- Os (at 632.8 nm): extinction coefficient (experimental) 1.66
- Y (at 8 nm, near absorption edge, low-absorption side): extinction coefficient (experimental) 0.0035
- Ga (at 488 nm, labelled ordinary ray): extinction coefficient (experimental) 4.28
- Fe (at 484 nm, 298 K): extinction coefficient (experimental) 3.31
- Ge33S67 (amorphous, film, at 632.8 nm, before light exposure): extinction coefficient (experimental) 0.005
- Ag (film, at 650 nm, evaporated): extinction coefficient (experimental) 4.2
- CoSi2 (Fm-3m, film, at 620 nm, fluorite, epitaxial MBE film): extinction coefficient (experimental) 1.416
- Zn (at 545 nm, in the basal plane): extinction coefficient (experimental) 4.2879
- SiO (amorphous, at 193 nm, 298 K): extinction coefficient (experimental) 0.72
- Si (at 633 nm, 300 K): extinction coefficient (experimental) 0.018
- VSi2 (P6222, at 590.4 nm, C40, along c): extinction coefficient (experimental) 2.855
- Te (at 633 nm, along c): extinction coefficient (experimental) 4.45
- TiO2 (film, at 640 nm, ALD film, 60 nm thick, 338 K): extinction coefficient (experimental) 0.001046
- Au (at 206 nm): extinction coefficient (experimental) 1.06
- InAs (at 1680 nm): extinction coefficient (experimental) 0.2
- Al (at 413.3 nm): extinction coefficient (experimental) 5